Measured properties

[measured] Xe (solid, 0 K): cohesive energy = 16 kJ/mol
[measured] La (hexagonal close-packed, sublimation enthalpy, 298 K): cohesive energy = 431 kJ/mol
[measured] Co (heat of atomization at 25 C, 298 K): cohesive energy = 428 kJ/mol
[measured] Ta (Im-3m, bcc, standard enthalpy of atomisation, 298 K): cohesive energy = 782 kJ/mol
[measured] As (enthalpy of atomisation at 298 K, 298 K): cohesive energy = 288 kJ/mol
[measured] K (Im-3m, A2 (bcc), enthalpy of sublimation at 298 K, 298 K): cohesive energy = 89 kJ/mol
[measured] Pd (heat of atomization at 298 K, 298 K): cohesive energy = 381 kJ/mol
[measured] Na (Im-3m, bcc, sublimation enthalpy): cohesive energy = 108 kJ/mol
[measured] Ca (enthalpy of atomization to monatomic gas at 298 K, 298 K): cohesive energy = 178 kJ/mol
[measured] Se (enthalpy of atomisation at 298 K, 298 K): cohesive energy = 223 kJ/mol
[measured] Sb (standard enthalpy of atomization at 298 K, 298 K): cohesive energy = 254 kJ/mol
[measured] Na: cohesive energy = 108 kJ/mol
[measured] B (sublimation enthalpy at 0 K, 0 K): cohesive energy = 550 kJ/mol
[measured] Ta: cohesive energy = 783 kJ/mol
[measured] La (dhcp, sublimation enthalpy at 298 K, 298 K): cohesive energy = 431 kJ/mol
[measured] Pd (standard enthalpy of atomisation, 298 K): cohesive energy = 378 kJ/mol
[measured] Eu (enthalpy of atomization): cohesive energy = 178 kJ/mol
[measured] Y (enthalpy of atomization): cohesive energy = 423 kJ/mol
[measured] Re: cohesive energy = 775 kJ/mol
[measured] Mg (standard enthalpy of atomisation from standard state, not 0 K): cohesive energy = 146 kJ/mol
[measured] Cd (standard enthalpy of atomization, 298 K): cohesive energy = 112 kJ/mol
[measured] Rb (enthalpy of atomisation at 298.15 K, 298 K): cohesive energy = 80 kJ/mol